Pd0.98Mn0.02 by measurement -> Curie temperature 5.8 K
Zr40Cu50Fe10 (amorphous, random ferromagnetic state) by measurement -> Curie temperature 30 K
CsMnCr(CN)6 by measurement -> Curie temperature 90 K
YFe10Cr2 (I4/mmm, ThMn12 type) by measurement -> Curie temperature 515 K